Reported measurements

Researchers measured Ba4.5Ca4.5Al9Si12O42(SO4)2(OH)5 (P6/mmm, at 589 nm, wenkite, in the basal plane) and found that its refractive index is 1.595. Researchers measured InN (3e+20 carriers per cm³, at 660 nm, heavily doped, 300 K) and found that its refractive index is 3.12. When RbNb(BO3)2 (at 589 nm, greatest principal value) is measured, the refractive index is 1.802. Researchers measured Al2SiO5 (P-1, at 589 nm, kyanite, mean refractive index) and found that its refractive index is 1.72. When ZnS (film, at 632.8 nm, rf-sputtered) is measured, the refractive index is 2.55. When CaSO4 (orthorhombic, single value listed) is measured, the refractive index is 1.569. Researchers measured Ca(UO2)3(CO3)2O2(H2O)6 (at 589 nm, fontanite, greatest principal value) and found that its refractive index is 1.71. When Al2Si2O5(OH)4 (at 589 nm, nacrite) is measured, the refractive index is 1.5625. When Zr (polycrystal, at 590 nm) is measured, the refractive index is 1.99. Researchers measured FeSiO3 (at 589 nm, clinoferrosilite, greatest principal value) and found that its refractive index is 1.794. Researchers measured BaTiO3 (at 2128.4 nm, along c, 298 K) and found that its refractive index is 2.2593. When NaCl (at 10000 nm) is measured, the refractive index is 1.4948.